Values from experiment

composition & method & density [g/cm³] \\
\hline
PbCrO4 (crocoite, specific gravity) & experiment & 6 \\
Si3O6(H2O) (silhydrite, calculated from X-ray cell) & experiment & 2.1 \\
CaHBr (P4/nmm, PbFCl type) & experiment & 3.4 \\
PbF2 (Fm-3m, fluorite, X-ray density, 298 K) & experiment & 7.8 \\
CaCO3(H2O) (monohydrocalcite, from specific gravity) & experiment & 2.4 \\
FeO (Fm-3m, rock salt, typically iron-deficient Fe0.90O to Fe0.96O) & experiment & 5.7 \\
Cu31S16 (P21/c, djurleite, X-ray density) & experiment & 5.7 \\
Np2O5 (monoclinic) & experiment & 8.2 \\
SnO2 (given as specific gravity) & experiment & 7 \\
PbVO2(SeO3)F (orthorhombic, calculated from X-ray cell) & experiment & 5.6 \\
Nd9.5Sn1.8S16 (cubic, calculated from X-ray cell) & experiment & 5.5 \\
W2C (hexagonal, theoretical (fully dense)) & experiment & 17 \\
NiI2 & experiment & 5.8 \\
Y & experiment & 4.5 \\
Ga10Sb30S60 (amorphous) & experiment & 4 \\
CrF3 (rhombohedral) & experiment & 3.8 \\
Sn (white tin, 288 K) & experiment & 7.3 \\
CaAl2Si7O18(H2O)7 (stilbite) & experiment & 2.1 \\
CuSiO3(H2O) (R-3, dioptase, specific gravity) & experiment & 3.3 \\
FeAs2 (Pnnm, loellingite, calculated from X-ray cell) & experiment & 7.5 \\
Mn2O3 (Ia-3, bixbyite) & experiment & 5 \\
Al2O3 (whisker) & experiment & 4 \\
NbF4 (tetragonal, 298 K) & experiment & 4 \\
KAl3(OH)6(SO4)2 (alunite, 298 K) & experiment & 2.8 \\